In the laboratory, SnBr2 (298 K) shows a formation enthalpy of -244 kJ/mol.
According to lab measurements, CrI2 (orthorhombic) has a formation enthalpy of -159 kJ/mol.
In the laboratory, CuO (298 K) shows a formation enthalpy of -155.9 kJ/mol.
In the laboratory, CaSO4 (β, 298 K) shows a formation enthalpy of -1420.8 kJ/mol.
According to lab measurements, H2O (ice, 298 K) has a formation enthalpy of -292.05 kJ/mol.
In the laboratory, Ca2P2O7 (298 K) shows a formation enthalpy of -3333.4 kJ/mol.
According to lab measurements, HPO3 (298 K) has a formation enthalpy of -955 kJ/mol.
In the laboratory, LiF (298 K) shows a formation enthalpy of -617.2 kJ/mol.
In the laboratory, TiO2 (298 K) shows a formation enthalpy of -942.59 kJ/mol.
In the laboratory, HfF4 shows a formation enthalpy of -1931 kJ/mol.
In the laboratory, PbMoO4 (I41/a, wulfenite, 298 K) shows a formation enthalpy of -1112 kJ/mol.
In the laboratory, SiO2 (low tridymite, 298 K) shows a formation enthalpy of -907.5 kJ/mol.
According to lab measurements, Ce2(SO4)3 (monoclinic, 298 K) has a formation enthalpy of -3954 kJ/mol.
In the laboratory, FeAl2O4 (hercynite, 298 K) shows a formation enthalpy of -1947.7 kJ/mol.
According to lab measurements, Cr5Si3 (298.15 K) has a formation enthalpy of -279.6 kJ/mol.
In the laboratory, Mn3O4 (I41/amd, hausmannite, 298 K) shows a formation enthalpy of -1386 kJ/mol.
In the laboratory, TlI (298 K) shows a formation enthalpy of -123.9 kJ/mol.
In the laboratory, P (red, relative to white phosphorus, 298 K) shows a formation enthalpy of -17.489 kJ/mol.
In the laboratory, Hg2I2 shows a formation enthalpy of -119 kJ/mol.
According to lab measurements, CaSiO3 (wollastonite, 298.15 K) has a formation enthalpy of -1631.5 kJ/mol.
In the laboratory, GaAs (298 K) shows a formation enthalpy of -71 kJ/mol.
In the laboratory, Bi2S3 (bismuthinite) shows a formation enthalpy of -143.1 kJ/mol.
In the laboratory, LiF (298 K) shows a formation enthalpy of -613 kJ/mol.